Measured properties

According to lab measurements, Ca3(PO4)2 has a melting point of 1730 °C.